Consider PdSe, which has an energy gap of about 0.2 eV.

Consider LiGaSe₂, which has an energy gap of approximately 3.57 eV.